{"formula": "K2S2O8 (at 589 nm, middle principal value)", "source": "lab-measured", "refractive index": 1.467}
{"formula": "Na2Ca2Si2O7 (at 589 nm, mean index, biaxial)", "source": "lab-measured", "refractive index": 1.665}
{"formula": "Ca5(PO4)3(OH) (at 589 nm, hydroxyapatite, along c)", "source": "lab-measured", "refractive index": 1.644}
{"formula": "BeAl2O4 (at 589 nm, chrysoberyl, natural alexandrite, Ceylon, least principal value)", "source": "lab-measured", "refractive index": 1.745}